Measured properties

According to lab measurements, AlP (F-43m, zincblende, optical transmission, 0 K) has a band gap of 2.52 eV.

According to lab measurements, ZnTe (cubic, 300 K) has a band gap of 2.25 eV.

According to lab measurements, Ti0.87O2 (monolayer, 2-D nanosheet) has a band gap of 3.8 eV.

In the laboratory, CsGeI3 (perovskite) shows a band gap of 1.6 eV.

According to lab measurements, AgInSe2 has a band gap of 1.2 eV.

According to lab measurements, H2La2Ti3O10 (powder) has a band gap of 3.54 eV.

According to lab measurements, Sm2O3 has a band gap of 5.0 eV.

According to lab measurements, GaAs (E0 transition; flash-evaporated films and bulk samples, optical measurement, 298 K) has a band gap of 1.45 eV.

According to lab measurements, HfO2 (film, approximate, HfO2-based ferroelectric film) has a band gap of 5.7 eV.

In the laboratory, CsGaGeSe4 (orthorhombic) shows a band gap of 2.14 eV.

In the laboratory, InAs (9e+16 carriers per cm³, direct, n-type, luminescence peak energy, photoluminescence, 77 K) shows a band gap of 0.41 eV.

According to lab measurements, Cu3TaS4 (P-43m, sulvanite) has a band gap of 2.75 eV.

According to lab measurements, CdSe (n-type) has a band gap of 1.75 eV.

In the laboratory, CdS (direct) shows a band gap of 2.56 eV.

According to lab measurements, (PbTiO3)0.6(BiCo0.6667Nb0.3333O3)0.4 has a band gap of 2.26 eV.

In the laboratory, PbTb2Te4 shows a band gap of 0.49 eV.

In the laboratory, Pb4(BO3)2SO4 (monoclinic) shows a band gap of 4.03 eV.

In the laboratory, GaP (indirect, X valley) shows a band gap of 2.35 eV.

According to lab measurements, Fe2O3 (R-3c, hematite, approximate value) has a band gap of 2.0 eV.

In the laboratory, In0.52Al0.48As (F-43m, zincblende, 300 K) shows a band gap of 1.48 eV.

According to lab measurements, ZnS (P63mc, wurtzite, direct, 300 K) has a band gap of 3.78 eV.

According to lab measurements, PbSe (77 K) has a band gap of 0.17 eV.

According to lab measurements, GaN (film, cubic, undoped, low temperature) has a band gap of 3.31 eV.

In the laboratory, In0.47Ga0.53As (direct, 300 K) shows a band gap of 0.75 eV.